composition	bond length (experimental) [Å]
CdO (cubic, for Cd-O)	2.35
Re (for Re-Re)	2.734
OsAs2 (Pnnm, powder, marcasite, anion pair, for As-As)	2.469
FeSb2 (Pnnm, marcasite, for Sb-Sb)	2.89
Zr3S4 (Fd-3m, NaCl-type superstructure, Zr(2) site, partly occupied, for Zr-S)	2.549
CsBr (Pm-3m, CsCl structure, for Cs-Br)	3.713
ThPt4Ge12 (Im-3, filled skutterudite, shorter edge of Ge4 ring, for Ge-Ge)	2.482
YPO4 (average P-O bond length, for P-O)	1.5
Gd2Cl3 (C2/m, Gd2Cl3 type, shared edges of Gd6 octahedra, for Gd-Gd)	3.37
Pt (surface lattice constant of (111), for Pt-Pt)	2.77
Co3V2O8 (Cmce, powder, for V-O)	1.67
Sr2Fe0.92V0.08MoO6 (I4/m, powder, double perovskite, Fe-O(1), 2 bonds per octahedron, for Fe-O, 300 K)	1.983
Ni21Sn2P6 (Fm-3m, C6Cr23 type, for Ni-Ni)	2.3774
ReOCl4(H2O) (terminal oxygen, not water, for Re-O)	1.63
CuF2(H2O)2 (corrected for thermal motion, for O-H, 298 K)	0.98
(NH4)2MnF5 (mean terminal Mn-F; bridging bonds longer, for Mn-F)	1.853
(NH4)2Cu(SO4)2(H2O)6 (Tutton salt, Cu-O(9), shortest bond, for Cu-O, 203 K)	1.967
BaB4O7 (mean over BO4 tetrahedra, for B-O)	1.473
Nb3Cl5O2 (Pnnm, Nb1-Cl3, for Nb-Cl, 295 K)	2.583
RuO2 (rutile type, the other two bonds of the octahedron, for Ru-O)	1.941
Na8Si46 (Pm-3n, clathrate-I, shortest framework bond, between position 2 atoms, for Si-Si)	2.292
PuS (Fm-3m, NaCl type, for Pu-S)	2.77
SNSb2F11 (P21/c, not corrected for libration, for S-N, 293 K)	1.354
BaHgO2 (P6322, for Hg-O)	2
Mg3Al2Si3O12 (Ia-3d, garnet, X site, longer of two sets of four, for Mg-O)	2.343
Cs2LiCr(CN)6 (P4/mnc, powder, tetragonal, for C-N)	1.13
YB4 (P4/mbm, UB4 type, shortest B-B, between octahedra, for B-B)	1.629
RbO3 (within the ozonide ion, for O-O)	1.343
RuSb2 (loellingite, two of the six metal-anion bonds, for Ru-Sb, 298 K)	2.618
DyOBr (to four Br in same layer, for Dy-Br)	3.19
La (Fm-3m, fcc, for La-La)	3.76
Cu(NH3)2(N3)2 (short equatorial bonds of elongated CuN6 octahedron, for Cu-N)	2.01